Li2PbGeS4's band gap is 2.41 eV. For CsPbPSe4, $E_g$ = 2.08 eV. Pb9Sb8S21 possesses a band gap of 1.5 eV. For Pb2Ge(SeO3)4, $E_g$ = 4.1 eV.